Experimental results

By experiment, one obtains for Ag a Vickers hardness of 0.24 GPa.

Measurements on Ti2AlC (polycrystal, 211 MAX phase, 10 N load, 100-300 um grains) yield a Vickers hardness of 5.5 GPa.

Measurements on Al2O3 (ceramic, spark plasma sintered) yield a Vickers hardness of 16.9 GPa.

By experiment, one obtains for VN0.70 (Fm-3m, B1 (NaCl), 300 K) a Vickers hardness of 13 GPa.

By experiment, one obtains for MgAl2O4 (spinel) a Vickers hardness of 12.7 GPa.

Measurements on CaF2 (Fm-3m, fluorite) yield a Vickers hardness of 2.43 GPa.

Measurements on Al2Cu (θ, 298 K) yield a Vickers hardness of 6 GPa.

Measurements on Al2O3 yield a Vickers hardness of 23.226 GPa.

By experiment, one obtains for Re (P63/mmc, hcp, as cast) a Vickers hardness of 1.42 GPa.

Measurements on ZnS (polycrystal) yield a Vickers hardness of 1.9 GPa.

By experiment, one obtains for MgAl2O4 (ceramic, spinel) a Vickers hardness of 15.4 GPa.

Measurements on Ti3AlC2 (polycrystal) yield a Vickers hardness of 4.1 GPa.